## Ca2SiO4 (β, 298 K)
Experimental results
standard entropy: 128 J/(mol K)

## NaHF2 (298 K)
Experimental results
standard entropy: 90.9 J/(mol K)

## Ba(BrO3)2(H2O)
Experimental results
standard entropy: 292.46 J/(mol K)

## K3AlF6 (tetragonal, 298 K)
Experimental results
standard entropy: 284.5 J/(mol K)

## Fe (298.15 K)
Experimental results
standard entropy: 27.32 J/(mol K)

## Ag2S (298 K)
Experimental results
standard entropy: 142.89 J/(mol K)

## SiC (298 K)
Experimental results
standard entropy: 16.6 J/(mol K)

## Mg2Si
Experimental results
standard entropy: 75 J/(mol K)

## KOH (298 K)
Experimental results
standard entropy: 78.87 J/(mol K)

## SiO2 (α-cristobalite, 298.15 K)
Experimental results
standard entropy: 43.4 J/(mol K)

## Fe2N (298 K)
Experimental results
standard entropy: 101.2 J/(mol K)

## Na2MoO4 (298 K)
Experimental results
standard entropy: 160 J/(mol K)

## VO2 (298 K)
Experimental results
standard entropy: 51.3 J/(mol K)

## CuSO4(H2O) (monoclinic, 298 K)
Experimental results
standard entropy: 149.7 J/(mol K)

## SiSe2 (298 K)
Experimental results
standard entropy: 94 J/(mol K)

## Pb5O4(SO4) (298 K)
Experimental results
standard entropy: 424.59 J/(mol K)

## KNO3 (298 K)
Experimental results
standard entropy: 133.1 J/(mol K)

## Co (hexagonal, 298 K)
Experimental results
standard entropy: 30.04 J/(mol K)

## NbC (298 K)
Experimental results
standard entropy: 35.4 J/(mol K)

## La2O3 (298 K)
Experimental results
standard entropy: 128.03 J/(mol K)

## HgSe (298 K)
Experimental results
standard entropy: 94.1 J/(mol K)

## GaSe (P63/mmc, 298 K)
Experimental results
standard entropy: 70.3 J/(mol K)

## MnS (298 K)
Experimental results
standard entropy: 80.4 J/(mol K)

## Zr
Experimental results
standard entropy: 38.41 J/(mol K)